formula, source, superconducting temperature [K]
"LuRuB2 (Pnma, LuRuB2 type, orthorhombic)", measured, 10
Lu5Ir4Ge10 (tP38), measured, 2.6
SmFe0.9Co0.1AsO, measured, 17
"CePt3Si (P4mm, tetragonal P4mm, CePt3B type, approximate, bulk superconductivity)", measured, 0.45
"Nb3Pt (Pm-3n, A15, highest reported, composition may deviate from 3:1)", measured, 11
"LaAg (Pm-3m, CsCl type)", measured, 1.1
"LaRu2 (Fd-3m, C15)", measured, 4.1
Nb (before irradiation), measured, 9.3
CuSeTe, measured, 2
Nb2S2C (Tm2S2C type), measured, 7.6
Tc (cut from rolled sheet), measured, 8.2
"Nd1.85Ce0.15CuO4 (polycrystal, n-type, oxygen content nominal, 4-δ)", measured, 23
"ZrMo2 (Fd-3m, C15)", measured, 0.13
"Zn (film, ultrathin, sandwiched between insulating layers)", measured, 1.9
"B4HoIr4 (P42/nmc, tP18 (B4CeCo4 type))", measured, 2
"Nb (film, unimplanted 500-600 A film on Si, approximate)", measured, 8.5
"Mo0.61C0.39 (η, hexagonal, onset; nominal composition)", measured, 8.1
"Ga (film, film produced below 10 K, approximate)", measured, 8.4
"YBa2Cu3O7 (ceramic, orthorhombic, oxygen content 7-x, x not stated; thermometer error about 3 K)", measured, 92
"Sr0.86Nd0.14CuO2 (infinite-layer, electron-doped)", measured, 40
"Nb0.75Zr0.25 (Im-3m, A2 (bcc))", measured, 11
"Bi2Sr2CaCu2O8 (Bi2212, optimal oxygen doping, non-ideal cation ratio)", measured, 86
"ZrS (Fm-3m, NaCl type)", measured, 3.3
Yb1.2Mo6Se8 (Chevrel), measured, 5.8